Experimental results

GaAs (for Au) was studied experimentally, and its diffusion prefactor D0 equals 29 cm²/s.
Si (for Se, 1273 to 1583 K) was studied experimentally, and its diffusion prefactor D0 equals 0.3 cm²/s.
Fe0.75Ni0.25 (polycrystal, for Fe) was studied experimentally, and its diffusion prefactor D0 equals 71 cm²/s.
U (γ, for Cr, 1050 to 1350 K) was studied experimentally, and its diffusion prefactor D0 equals 0.0054 cm²/s.
As measured, Y (P63/mmc, α, hcp (A3), for Y, in the basal plane, 1173 to 1573 K) is found to have a diffusion prefactor D0 of 5.2 cm²/s.
As measured, Nb (for N, 473 to 1873 K) is found to have a diffusion prefactor D0 of 0.098 cm²/s.
As measured, FeOOH (goethite, 3He, sample 111.4, domain radius 0.5 um, for He) is found to have a diffusion prefactor D0 of 489 cm²/s.
Zr0.84Ca0.16O1.84 (polycrystal, in H2, for Zr, 1973 to 2423 K) was studied experimentally, and its diffusion prefactor D0 equals 0.035 cm²/s.
As measured, Si (interstitial oxygen, best fit to dichroism and mass transport data, for O, 603 to 1523 K) is found to have a diffusion prefactor D0 of 0.16 cm²/s.
As measured, Fe0.6Pd0.4 (polycrystal, for Pd, 1373 to 1523 K) is found to have a diffusion prefactor D0 of 1.05 cm²/s.
As measured, TiC0.97 (Fm-3m, rock-salt, for Ti) is found to have a diffusion prefactor D0 of 44000 cm²/s.
As measured, LiNbO3 (for Ti) is found to have a diffusion prefactor D0 of 0.00025 cm²/s.
InP (F-43m, zincblende, for Cd) was studied experimentally, and its diffusion prefactor D0 equals 1.8 cm²/s.
As measured, V (bcc, dilute solution, for N) is found to have a diffusion prefactor D0 of 0.009 cm²/s.
ZnSb (for Sn, 673 to 756 K) was studied experimentally, and its diffusion prefactor D0 equals 2.3 cm²/s.
As measured, Mg (P63/mmc, hcp, second of two values listed, for Mg) is found to have a diffusion prefactor D0 of 1.5 cm²/s.